Values from experiment

TaN (HV 0.05 (50 gf load)) | measured | Vickers hardness 1150 kgf/mm²
Yb (fcc, 10 kg load) | measured | Vickers hardness 17 kgf/mm²
PuNi3 (R-3m, PuNi3 type, rhombohedral) | measured | Vickers hardness 485 kgf/mm²
NdB66 (polycrystal, 200 g load) | measured | Vickers hardness 3910 kgf/mm²
Ta (annealed, 99.98% purity, 298 K) | measured | Vickers hardness 90 kgf/mm²
TiN (Fm-3m, rocksalt, HV 0.2) | measured | Vickers hardness 2450 kgf/mm²
TiC (film, 50 g load, C/Ti ratio 0.8-0.95) | measured | Vickers hardness 2670 kgf/mm²
NiS (millerite, isotropic sections) | measured | Vickers hardness 236 kgf/mm²
Mg87.5Ca5Ni7.5 (amorphous, rapidly quenched ribbon) | measured | Vickers hardness 176 kgf/mm²
Gd10Ni5Mg85 (gray phase in two-phase quenched sample) | measured | Vickers hardness 100 kgf/mm²
Mg (hcp) | measured | Vickers hardness 35 kgf/mm²
C (Fd-3m, diamond, 298 K) | measured | Vickers hardness 10060 kgf/mm²
CrB2 (ceramic, hexagonal) | measured | Vickers hardness 1700 kgf/mm²
Si3N4 (ceramic, ceramic of density 3.3 g/cm3) | measured | Vickers hardness 1520 kgf/mm²
Fe81.9B12.6Si3.4C1.9Mn0.2 (amorphous, as-quenched metallic glass) | measured | Vickers hardness 980 kgf/mm²
CuAl (HV10 load) | measured | Vickers hardness 900 kgf/mm²
Zr0.8Ho0.2O1.9 (Fm-3m, polycrystal, cubic fluorite, arc-melted, 50 g load, nominal composition) | measured | Vickers hardness 1450 kgf/mm²
Y2O3 (cubic, CO2-laser melted and rapidly solidified) | measured | Vickers hardness 920 kgf/mm²
B (298 K) | measured | Vickers hardness 2500 kgf/mm²
LiF (literature value) | measured | Vickers hardness 102 kgf/mm²
(Al2O3)1.74(GeO2) (ceramic, germanium mullite, 500 g load) | measured | Vickers hardness 1290 kgf/mm²
ZrN (film, ion-plated coating, 2-8 um thick) | measured | Vickers hardness 2200 kgf/mm²
Cu (Fm-3m, fcc, annealed) | measured | Vickers hardness 50 kgf/mm²
ZrN (microhardness) | measured | Vickers hardness 1500 kgf/mm²